formula, source, activation energy of ionic conduction [kcal/mol]
"TlAl11O17 (β-alumina, for Tl, in the basal plane)", experimental, 8.2